Experimental results

TiC (298 K) by measurement -> formation enthalpy -184.6 kJ/mol
BaO (nonstoichiometric phase, 298 K) by measurement -> formation enthalpy -558.6 kJ/mol
Co(IO3)2(H2O)4 (298 K) by measurement -> formation enthalpy -1682 kJ/mol
KNH2 (298 K) by measurement -> formation enthalpy -118 kJ/mol